In the laboratory, Sr (heat of atomization at 298 K, 298 K) shows a cohesive energy of 39 kcal/mol.
In the laboratory, Rb (standard enthalpy of atomization at 298 K, 298 K) shows a cohesive energy of 21 kcal/mol.
According to lab measurements, W (Im-3m, bcc, heat of sublimation) has a cohesive energy of 203 kcal/mol.
According to lab measurements, Mg (enthalpy of atomization at 300 K, 300 K) has a cohesive energy of 36 kcal/mol.